For triniobium tin, the band gap is zero.

NbBe12 is a metal (Eg = 0 eV).